{"formula": "LaGa0.43Sn0.39Sb2 (LaSn0.75Sb2 type, orthorhombic, X-ray density)", "source": "lab-measured", "density [g/cm³]": 6.832}
{"formula": "Ca3Fe2(SiO4)3 (garnet, demantoid gem)", "source": "lab-measured", "density [g/cm³]": 3.85}
{"formula": "Rb2CrO4 (rhombic)", "source": "lab-measured", "density [g/cm³]": 3.518}
{"formula": "Ca3Ge(SO4)2(OH)6(H2O)3 (schaurteite)", "source": "lab-measured", "density [g/cm³]": 2.65}
{"formula": "Mo (metal wire)", "source": "lab-measured", "density [g/cm³]": 10.2}
{"formula": "BaCa(CO3)2 (alstonite, measured specific gravity, natural mineral)", "source": "lab-measured", "density [g/cm³]": 3.7}
{"formula": "Al3(UO2)(PO4)3(OH)2(H2O)13 (moreauite, monoclinic)", "source": "lab-measured", "density [g/cm³]": 2.64}
{"formula": "Sr2Ge2Se5 (monoclinic, calculated from lattice parameters)", "source": "lab-measured", "density [g/cm³]": 4.992}